## U0.05Zr0.95 (γ, chemical interdiffusion, for U-Zr, 1223 to 1348 K)
Experimental results
activation energy of diffusion: 196.9 kJ/mol

## UO2 (fluorite, single gas atoms at low damage and gas concentration, recommended relation, for Xe)
Experimental results
activation energy of diffusion: 375 kJ/mol

## Al (for H)
Experimental results
activation energy of diffusion: 40.95 kJ/mol

## Ni (for Ag, 1053 to 1326 K)
Experimental results
activation energy of diffusion: 292.7 kJ/mol

## Sn (tetragonal, for Sn, along c, 455 to 500 K)
Experimental results
activation energy of diffusion: 108.9 kJ/mol

## CaMgSi2O6 (diopside, for Sr, along c)
Experimental results
activation energy of diffusion: 511 kJ/mol

## Fe0.989Mn0.011 (for Fe, 1263 to 1513 K)
Experimental results
activation energy of diffusion: 265.4 kJ/mol

## Cr (Im-3m, bcc, for C)
Experimental results
activation energy of diffusion: 110.9 kJ/mol

## Zr (Im-3m, polycrystal, β, for Nb, 1503 to 1908 K)
Experimental results
activation energy of diffusion: 153.2 kJ/mol

## Al (fcc, for Mg)
Experimental results
activation energy of diffusion: 120.5 kJ/mol

## Ag (for Ag)
Experimental results
activation energy of diffusion: 189.1 kJ/mol

## Zr (Zr containing 0.005-1% Hf, relaxation peak at about 1 Hz, for O, 695 K)
Experimental results
activation energy of diffusion: 201 kJ/mol

## Co0.89Ni0.11 (polycrystal, ferromagnetic region, for Ni, 1137 to 1321 K)
Experimental results
activation energy of diffusion: 274.7 kJ/mol

## PuO2 (for He)
Experimental results
activation energy of diffusion: 167 kJ/mol

## AgCl (for Na)
Experimental results
activation energy of diffusion: 114.8 kJ/mol

## Ti (hcp, for C)
Experimental results
activation energy of diffusion: 181.83 kJ/mol

## Al2O3 (polycrystal, for Nb, 1473 to 1773 K)
Experimental results
activation energy of diffusion: 437 kJ/mol

## Nb (for O)
Experimental results
activation energy of diffusion: 115.56 kJ/mol

## Al0.9673Cu0.0123Zn0.0204 (polycrystal, for Zn, 714 to 872 K)
Experimental results
activation energy of diffusion: 115.5 kJ/mol

## Pb (for Pb, 473 to 596 K)
Experimental results
activation energy of diffusion: 107.4 kJ/mol

## Be (for Be)
Experimental results
activation energy of diffusion: 161 kJ/mol

## Cu0.855Sn0.145 (β, intrinsic diffusion coefficient, for Cu, 874 to 993 K)
Experimental results
activation energy of diffusion: 103 kJ/mol

## Ge (for Ge)
Experimental results
activation energy of diffusion: 307 kJ/mol

## Pu (polycrystal, ε, for Pu, 765 to 886 K)
Experimental results
activation energy of diffusion: 66.9 kJ/mol

## TiAl (P4/mmm, gamma, L1_0, for In, along c)
Experimental results
activation energy of diffusion: 285 kJ/mol

## Au0.525Cd0.475 (for Au, 623 to 873 K)
Experimental results
activation energy of diffusion: 117.6 kJ/mol

## La (polycrystal, β, for Au, 873 to 1073 K)
Experimental results
activation energy of diffusion: 75.8 kJ/mol

## Al0.999Mg0.001 (interdiffusion, for Mg, 668 to 808 K)
Experimental results
activation energy of diffusion: 111 kJ/mol

## MgO (for O, 1533 to 1723 K)
Experimental results
activation energy of diffusion: 427.1 kJ/mol

## Mo0.15Ti0.85 (polycrystal, for U, 1173 to 1673 K)
Experimental results
activation energy of diffusion: 249.5 kJ/mol

## Fe (Im-3m, bcc, for N)
Experimental results
activation energy of diffusion: 76.8 kJ/mol

## U (beta, for H, 971 to 1023 K)
Experimental results
activation energy of diffusion: 15.1 kJ/mol